Reported measurements

| formula | superconducting temperature [K], measured |
|---|---|
| PdH (approximate, hydrogen added by ion implantation) | 8.8 |
| Nb2SnV | 9.8 |
| Bi2Sr2CaCu2O8 (Bi-2212, underdoped) | 65 |
| Dy2Ba4Cu7O15 (R2-4-7 structure, approximate) | 60 |
| Nd1.85Ce0.15CuO4 (film, onset of diamagnetism, 10 Oe, vacuum-reduced, oxygen-deficient (O4-y)) | 25 |
| ZrRe2 (P63/mmc, MgZn2 type) | 6 |
| KOs2O6 (Fd-3m, β-pyrochlore, approximate) | 9.6 |
| Au5Ba (D2d, hexagonal) | 0.7 |
| URhGe (Pnma, TiNiSi type) | 0.3 |
| HgBa2CaCu2O6 (Hg-1212, nominal formula, oxygen content slightly off-stoichiometric (y unspecified)) | 121 |
| BiSr2CaCu2O7 (Bi-1212, highest reported, nominal oxygen content) | 102 |
| Y0.8Pr0.2Ba2Cu3O6.76 (ceramic, orthorhombic, onset) | 70 |
| MoN (Fm-3m, film, B1, magnetron sputtered, broad transition, N-defective) | 11 |
| FeSe (monolayer, single layer on SrTiO3, electron-doped by substrate, approximate gap-opening temperature) | 60 |
| IrOsY | 2.6 |
| Mo3Al2C (P4132, polycrystal, β-Mn type, approximate) | 9 |